{"formula": "Sb (alpha (grey), rhombohedral, 298 K)", "source": "lab-measured", "density [g/cm³]": 6.68}
{"formula": "SnO2 (P42/mnm, rutile)", "source": "lab-measured", "density [g/cm³]": 6.99}
{"formula": "Li4Ti5O12 (Fd-3m, spinel)", "source": "lab-measured", "density [g/cm³]": 3.5}
{"formula": "Si3N4 (theoretical full density)", "source": "lab-measured", "density [g/cm³]": 3.19}
{"formula": "TiO2 (P42/mnm, rutile, given as specific gravity)", "source": "lab-measured", "density [g/cm³]": 4.25}
{"formula": "FeCO3 (R-3c, siderite)", "source": "lab-measured", "density [g/cm³]": 3.936}
{"formula": "H2O (ordinary hexagonal ice, 273 K)", "source": "lab-measured", "density [g/cm³]": 0.9176}
{"formula": "SnNi5.62Se2 (tetragonal, X-ray density)", "source": "lab-measured", "density [g/cm³]": 7.942}
{"formula": "YB12", "source": "lab-measured", "density [g/cm³]": 3.43}
{"formula": "Ni0.561Sn0.439 (P63/mmc, film, NiAs type, electrodeposited, metastable single phase)", "source": "lab-measured", "density [g/cm³]": 8.954}
{"formula": "AlCl3 (298 K)", "source": "lab-measured", "density [g/cm³]": 2.47}
{"formula": "Eu(OH)3", "source": "lab-measured", "density [g/cm³]": 5.37}